Laboratory data

formula & method & unit cell \\
\hline
Al50Cu45Ti5 (I4/mmm, Al3Ti type tetragonal, amorphous alloy annealed at 400 C for 8 h) & experiment & a = 3.84 Å, c = 8.61 Å \\
Ce4Ni2Ga17 (I4/mmm) & experiment & a = 4.28 Å, c = 47.26 Å \\